Measured properties

- ZnTe (F-43m, sphalerite, light holes): hole mass (experimental) 0.15 m_e
- Hg0.9Cd0.1Te (7.8e+18 carriers per cm³, p-type, heavy holes): hole mass (experimental) 0.37 m_e
- Si (heavy holes): hole mass (experimental) 0.49 m_e
- InAs (F-43m, zincblende, along [100]): hole mass (experimental) 0.35 m_e